GaInO3 possesses a band gap of approximately 3.3 eV.

Al0.8Ga0.2Sb is known to have a band gap of 1.49 eV.